compound & method & monoclinic angle β [°] \\
\hline
Pb7Bi4Se13 (monoclinic, 298 K) & experiment & 98.3 \\
EuI2 (monoclinic) & experiment & 98 \\